Experiment gives ZnO (film, hexagonal, 1% B doped, n-type, spray-pyrolysed polycrystalline film, Hall, 298 K) an electron mobility of 15 cm²/(V s). Experiment gives InAs (1.5e+17 carriers per cm³, 300 K) an electron mobility of 20000 cm²/(V s). Experiment gives Eu0.1Co4Sb12 (4.9e+20 carriers per cm³, skutterudite, nominal composition, measured void occupancy 7.9%) an electron mobility of 6.4 cm²/(V s). Experiment gives InP (4.4e+07 carriers per cm³, Fe-doped semi-insulating, ingot annealed 900 C 50 h, Hall) an electron mobility of 2340 cm²/(V s). Experiments find that ZnO (P63mc, film, wurtzite, n-type, spin-coated, annealed at 500 C in O2) has an electron mobility of 11 cm²/(V s). Experiment gives InAs (film, 2.2e+16 carriers per cm³, undoped, 1.2 um MBE film on mismatched GaAs(100), Hall, 298 K) an electron mobility of 9000 cm²/(V s). Experiment gives B (300 K) an electron mobility of 1 cm²/(V s). Experiments find that SnO2 (film, 2.9e+19 carriers per cm³, undoped, sprayed coating, grain-boundary limited, DC electrical, 298 K) has an electron mobility of 5.6 cm²/(V s). Experiments find that PbTe (highest observed, 4 K) has an electron mobility of 5000000 cm²/(V s). Experiment gives SnSe2 (P-3m1, trigonal) an electron mobility of 27 cm²/(V s). Experiments find that InAs (approximate, 298 K) has an electron mobility of 40000 cm²/(V s). Experiments find that C has an electron mobility of 1890 cm²/(V s). Experiment gives C (Fd-3m, film, diamond, n-type, P-doped, 2e18 cm-3 phosphorus, Hall, 300 K) an electron mobility of 30 cm²/(V s). Experiment gives CdSe (n-type) an electron mobility of 600 cm²/(V s). Experiment gives GaAs (4.7e+17 carriers per cm³, n-type, Te-doped, Hall, 77 K) an electron mobility of 2530 cm²/(V s). Experiments find that ZnO (film, as-grown RF-sputtered film, resistivity 3.54e-2 ohm cm, Hall) has an electron mobility of 2.1 cm²/(V s). Experiment gives Mg2Si (polycrystal, 1.6e+20 carriers per cm³, n-type, 0.5 at% Sb doped, sintered, Hall) an electron mobility of 89 cm²/(V s). Experiments find that Si (film, 1e+16 carriers per cm³, epitaxial on Si, low defect density, 77 K) has an electron mobility of 10000 cm²/(V s). Experiment gives FeS2 (Pa-3, pyrite, n-type, Hall) an electron mobility of 100 cm²/(V s). Experiments find that KBr has an electron mobility of 12 cm²/(V s). Experiment gives SnO2 (film, 3.1e+20 carriers per cm³, Sb-doped, 500 nm film on fused quartz, Hall) an electron mobility of 6.6 cm²/(V s). Experiments find that CdGa2S4 (I-4, thiogallate, rough value, 298 K) has an electron mobility of 60 cm²/(V s). Experiments find that Cd2SnO4 (film, 5e+20 carriers per cm³, plasmatron sputtered, n-type) has an electron mobility of 40 cm²/(V s). Experiments find that GaAs (semi-insulating, O-doped, Hall, 420 K) has an electron mobility of 4100 cm²/(V s).